- CsInSnSe4 (orthorhombic): unit cell (measured) a = 18.71 Å
- CsHg (KHg type, triclinic): unit cell (measured) a = 7.15 Å, b = 7.47 Å, c = 7.63 Å
- AgAuTe4 (sylvanite): unit cell (measured) a = 8.94 Å, b = 4.48 Å
- Ba0.9La0.1PbO3 (powder, orthorhombic perovskite): unit cell (measured) a = 6.06 Å, b = 6.02 Å, c = 8.5 Å
- Al2TiO5 (ceramic, undoped, sintered at 1550 C, 92% phase content): unit cell (measured) a = 9.43 Å, b = 9.64 Å, c = 3.59 Å
- ScSe (Fm-3m, NaCl type, 298 K): unit cell (measured) a = 5.4 Å
- Mn3Ga (P63/mmc, film, D0_19, sputtered film on Ru (0001)): unit cell (measured) a = 5.31 Å, c = 4.36 Å
- Th3N4 (R-3m, powder, Al4C3 type, 298 K): unit cell (measured) a = 3.87 Å, c = 27.39 Å
- MnAl2O4 (Fd-3m, spinel): unit cell (measured) a = 8.27 Å
- Sm5(SiO4)3O (P63/m, apatite type): unit cell (measured) a = 9.5 Å, c = 7.04 Å
- FeOOH (β): unit cell (measured) b = 10.56 Å, c = 3.03 Å
- LaVO3 (tetragonal, tetragonal description): unit cell (measured) a = 5.54 Å, c = 7.83 Å
- ErCl3 (AlCl3 type, 298 K): unit cell (measured) a = 6.8 Å, b = 11.79 Å, c = 6.39 Å
- VN (fcc): unit cell (measured) a = 4.14 Å
- Ge (Fd-3m, diamond, 99.9% purity, 503 K): unit cell (measured) a = 5.66 Å
- CuGa2 (θ, tetragonal): unit cell (measured) a = 2.83 Å, c = 5.84 Å
- NaFePO4F (orthorhombic): unit cell (measured) c = 11.36 Å
- Mg3Bi2 (P-3m1, D5_2 type): unit cell (measured) a = 4.68 Å, c = 7.42 Å
- Ag2Ga2SiS6 (I-42d): unit cell (measured) a = 5.72 Å, c = 9.8 Å
- Al8V5 (I-43m, gamma-brass, Cu5Zn8 type): unit cell (measured) a = 9.23 Å
- Li2Fe0.8Mn0.2SiO4 (orthorhombic Pmn21): unit cell (measured) a = 6.29 Å, b = 5.38 Å, c = 4.97 Å
- GeTe2 (cubic): unit cell (measured) a = 11.09 Å
- ZnO: unit cell (measured) a = 3.24 Å, c = 5.19 Å
- InBi (tetragonal): unit cell (measured) a = 5.01 Å, c = 4.78 Å